formula, source, superconducting temperature [K]
"Th (α, fcc)", experimental, 1.37
Al (ambient-pressure starting value of high-pressure run), experimental, 1.18